{"formula": "Ni0.674Cr0.326 (Ni-30 wt% Cr, 296 K)", "source": "lab-measured", "heat capacity [J/(mol K)]": 24.3}
{"formula": "SiO2 (quartz, 298 K)", "source": "lab-measured", "heat capacity [J/(mol K)]": 49.2}
{"formula": "Fe3O4 (1% cation vacancies, 298 K)", "source": "lab-measured", "heat capacity [J/(mol K)]": 150.31}
{"formula": "Zn (historical Dulong-Petit data)", "source": "lab-measured", "heat capacity [J/(mol K)]": 25.4}
{"formula": "Cu (rounded to one figure)", "source": "lab-measured", "heat capacity [J/(mol K)]": 25}
{"formula": "FeS2 (pyrite, 298 K)", "source": "lab-measured", "heat capacity [J/(mol K)]": 61.9}
{"formula": "Re (mean over range, 273 to 373 K)", "source": "lab-measured", "heat capacity [J/(mol K)]": 25.7}
{"formula": "Y2.7Yb0.3Ga5O12 (garnet, 10 at% Yb-doped)", "source": "lab-measured", "heat capacity [J/(mol K)]": 358}
{"formula": "Cu (273 to 373 K)", "source": "lab-measured", "heat capacity [J/(mol K)]": 24.6}
{"formula": "CaSO4 (β, 298 K)", "source": "lab-measured", "heat capacity [J/(mol K)]": 99}
{"formula": "Tm (hcp, 293 K)", "source": "lab-measured", "heat capacity [J/(mol K)]": 28}
{"formula": "Sb (rhombohedral, 298 K)", "source": "lab-measured", "heat capacity [J/(mol K)]": 25.9}
{"formula": "Gd3Ga5O12 (Ia-3d, garnet)", "source": "lab-measured", "heat capacity [J/(mol K)]": 384}
{"formula": "Na2CO3(H2O)10 (298 K)", "source": "lab-measured", "heat capacity [J/(mol K)]": 535.6}
{"formula": "NaOH (298 K)", "source": "lab-measured", "heat capacity [J/(mol K)]": 59.5}
{"formula": "Zn (mean over range, 273 to 373 K)", "source": "lab-measured", "heat capacity [J/(mol K)]": 26.2}
{"formula": "ZnSiO3 (298 K)", "source": "lab-measured", "heat capacity [J/(mol K)]": 84.8}
{"formula": "Sb2O4 (cervantite, 298.15 K)", "source": "lab-measured", "heat capacity [J/(mol K)]": 114.6}
{"formula": "Ca2Bi2O5 (298.15 K)", "source": "lab-measured", "heat capacity [J/(mol K)]": 197.4}
{"formula": "Tm2O3 (Ia-3, Mn2O3 type, 293 K)", "source": "lab-measured", "heat capacity [J/(mol K)]": 116.9}
{"formula": "S (rhombic)", "source": "lab-measured", "heat capacity [J/(mol K)]": 23.8}
{"formula": "Pb (fcc, 293 K)", "source": "lab-measured", "heat capacity [J/(mol K)]": 26.7}
{"formula": "Y2O3 (cubic)", "source": "lab-measured", "heat capacity [J/(mol K)]": 103.1}
{"formula": "MgCl2 (298 K)", "source": "lab-measured", "heat capacity [J/(mol K)]": 71.7}
{"formula": "FeWO4 (298 K)", "source": "lab-measured", "heat capacity [J/(mol K)]": 114.4}
{"formula": "Ni (mean over 0-100 C, 273 to 373 K)", "source": "lab-measured", "heat capacity [J/(mol K)]": 26.3}
{"formula": "CaO (298 K)", "source": "lab-measured", "heat capacity [J/(mol K)]": 42.82}
{"formula": "PbMoO4 (298 K)", "source": "lab-measured", "heat capacity [J/(mol K)]": 123.4}
{"formula": "Al2O3 (polycrystal, 98% dense, 300 K)", "source": "lab-measured", "heat capacity [J/(mol K)]": 79.5}
{"formula": "CdSe", "source": "lab-measured", "heat capacity [J/(mol K)]": 48.46}
{"formula": "Ge2Sb2Te5 (film, crystalline)", "source": "lab-measured", "heat capacity [J/(mol K)]": 214}
{"formula": "Ca (298 K)", "source": "lab-measured", "heat capacity [J/(mol K)]": 26.26}